Researchers measured Si (lightly doped, 300 K) and found that its electron mobility is 1450 cm²/(V s).
Researchers measured Cd2PbO4 (amorphous, film, 2e+20 carriers per cm³, degenerate n-type, Hall, 298 K) and found that its electron mobility is 10 cm²/(V s).
When InP (2.6e+16 carriers per cm³, n-type, Si-doped, compensated, 297 K) is measured, the electron mobility is 3770 cm²/(V s).
When InP (film, 2.3e+14 carriers per cm³, n-type, undoped epitaxial layer, Hall, 300 K) is measured, the electron mobility is 5200 cm²/(V s).
When B0.02Ga0.98N is measured, the electron mobility is 300 cm²/(V s).
When Ge (typical value, 300 K) is measured, the electron mobility is 3900 cm²/(V s).
When InN (P63mc, film, 1.5e+18 carriers per cm³, wurtzite, n-type, c-plane film grown by PI-MBE, Hall, 298 K) is measured, the electron mobility is 1200 cm²/(V s).
When BaTiO3 (perovskite, 1370 K) is measured, the electron mobility is 0.1 cm²/(V s).
Researchers measured K (Hall, 298 K) and found that its electron mobility is 56.2 cm²/(V s).
When SnS2 (film, 6.8e+17 carriers per cm³, hexagonal) is measured, the electron mobility is 48 cm²/(V s).
When SnO2 (film, 1.2e+21 carriers per cm³, F-doped, spray deposited, Hall) is measured, the electron mobility is 10 cm²/(V s).
Researchers measured GaAs (ionized impurity concentration 2e17 cm-3, 400 K) and found that its electron mobility is 3400 cm²/(V s).
Researchers measured HgS (P3221, α, in the basal plane) and found that its electron mobility is 13 cm²/(V s).
When Al0.33Ga0.67As (film, MBE, Si-doped, approximate, Hall, 300 K) is measured, the electron mobility is 250 cm²/(V s).
When GaN (film, 4e+16 carriers per cm³, n-type, unintentionally doped, 298 K) is measured, the electron mobility is 600 cm²/(V s).
When Fe0.99Pt0.01Si2 (Cmce, polycrystal, 4.8e+20 carriers per cm³, β, n-type, sintered, about 95% dense, Hall, 300 K) is measured, the electron mobility is 0.65 cm²/(V s).